Laboratory data

- FePt (film, annealed single-layer film, approximate value): saturation magnetisation (measured) 1.382 T
- Ni0.9Zn0.1Mn0.02Fe1.9O4 (ceramic, corrected to estimated X-ray density, 298 K): saturation magnetisation (measured) 0.493 T
- Fe3O4 (magnetite, bulk): saturation magnetisation (measured) 0.593 T
- Fe16N2 (film, α''): saturation magnetisation (measured) 2.38 T
- Ba3Cu2Fe24O41 (Z-type hexaferrite, 298 K): saturation magnetisation (measured) 0.314 T
- Fe2O3 (γ, approximate value): saturation magnetisation (measured) 0.465 T
- Ni0.96Co0.04 (298 K): saturation magnetisation (measured) 0.68 T
- Th2Fe14B (298 K): saturation magnetisation (measured) 1.25 T